| composition | refractive index, experimental |
|---|---|
| Ge (at 632.8 nm) | 5.441 |
| (NH4)2Mg(SO4)2(H2O)6 (P21/c, at 589 nm, boussingaultite, artificial crystals, middle principal value) | 1.473 |
| MgGa2O4 (Fd-3m, at 300 nm, spinel) | 2 |
| PbF2 (at 700 nm, cubic) | 1.755 |
| MgF2 (at 580 nm) | 1.377 |
| CdSe (at 3390 nm, hexagonal 6mm, in the basal plane) | 2.452 |
| Y3Al5O12 (Ia-3d, garnet, doped with 1 at.% Nd) | 1.82 |
| K2SO4 (at 656 nm, orthorhombic, greatest principal value) | 1.4954 |
| RbH2AsO4 (along c) | 1.52 |
| Ba0.05Sr0.95TiO3 (film, at 1515 nm, average over 1450-1580 nm, pulsed laser deposited on MgO, 298 K) | 1.985 |
| NaNdSiO4 (at 589 nm, hexagonal, along c) | 1.861 |
| MgSO4(H2O)7 (at 589 nm, middle principal value, 293 K) | 1.4552 |
| KF (Fm-3m, at 589 nm, rock-salt, natural crystals) | 1.362 |
| Mg3(PO4)2 (P21/c, at 589 nm, farringtonite, middle principal value) | 1.544 |
| Al2O3 (film, at 633 nm, γ, rf sputtered without substrate bias, annealed, polycrystalline, treated as isotropic) | 1.69 |
| KAlSiO4 (at 589 nm, kalsilite, hexagonal, greatest principal value) | 1.542 |
| NaMnOHPO4(H2O)2 (at 589 nm, middle principal value) | 1.715 |
| LiNbO3 (at 532 nm, in the basal plane) | 2.3149 |
| MnF2 (at 632 nm, along c, 300 K) | 1.4992 |
| Na2SO4 (at 589 nm, middle principal value) | 1.474 |
| Cr2O3 (film, sol-gel coating) | 2.38 |
| CuI (F-43m, at 589 nm, marshite) | 2.35 |
| LiGaO2 (at 410 nm, x and z indices not resolved, greatest principal value) | 1.804 |
| NaI (doped with 0.1% Tl) | 1.85 |